Experimental results

GaAs (for Zn, 1273 K) | measured | solid solubility 4.5e+20 per cm³
SiC (for Al, 2573 K) | measured | solid solubility 7e+20 per cm³
Si (maximum, for Co) | measured | solid solubility 2.3e+16 per cm³
InAs (co-doped, Zn/S = 1:1, for Zn+S, 1073 K) | measured | solid solubility 7.9e+20 per cm³